## SiO2 (quartz column surface in dry He+O2 stream, trace coverage, for UO2)
Experimental results
heat of adsorption: 172 kJ/mol

## Ni ((110) face, low coverage, for CO)
Experimental results
heat of adsorption: 125 kJ/mol

## W (polycrystal, low coverage, for C2H4, 298 K)
Experimental results
heat of adsorption: 420 kJ/mol

## W (dissociative and molecular adsorption, for CO, 298 K)
Experimental results
heat of adsorption: 355.6 kJ/mol

## W ((310) face, single W adatom binding energy, derived from desorption field, for W)
Experimental results
heat of adsorption: 650 kJ/mol

## Pt (powder, initial heat, surface possibly not fully clean, for H2)
Experimental results
heat of adsorption: 90 kJ/mol

## Co (polycrystal, zero coverage limit, for O2, 298 K)
Experimental results
heat of adsorption: 420 kJ/mol

## Ag (dissociative adsorption, unpromoted surface, for O2)
Experimental results
heat of adsorption: 123 kJ/mol

## SiO2 (second-law, tracer amounts, for TcCl4)
Experimental results
heat of adsorption: 85 kJ/mol

## Pt ((111) face, initial heat, dissociative adsorption, approximate, for O2)
Experimental results
heat of adsorption: 250 kJ/mol

## Ti (polycrystal, zero coverage limit, for O2, 298 K)
Experimental results
heat of adsorption: 990 kJ/mol

## Mo (chemisorption, for H2)
Experimental results
heat of adsorption: 167.2 kJ/mol

## Pt ((211) face, extrapolated to zero coverage, for CO, 300 K)
Experimental results
heat of adsorption: 185 kJ/mol

## Fe (initial heat of chemisorption, for O2)
Experimental results
heat of adsorption: 568.7 kJ/mol

## Pt ((211) face, initial heat, low coverage, for C2H4, 300 K)
Experimental results
heat of adsorption: 180 kJ/mol

## W (physisorption, low coverage, approximate, for Ar)
Experimental results
heat of adsorption: 8 kJ/mol